[experimental] Zn (at 4000 nm): reflectance = 96 %
[experimental] SiC (at 308 nm): reflectance = 23.2 %